Laboratory data

- SiO2 (amorphous, vitreous silica, SRM 739, 293 K): linear thermal expansion coefficient (measured) 0.49 10⁻⁶/K
- ThO2 (ceramic, 293 to 773 K): linear thermal expansion coefficient (measured) 8.4 10⁻⁶/K
- KI (20 K): linear thermal expansion coefficient (measured) 4.6 10⁻⁶/K
- SiO2 (quartz, in the basal plane, 273 to 373 K): linear thermal expansion coefficient (measured) 13.3 10⁻⁶/K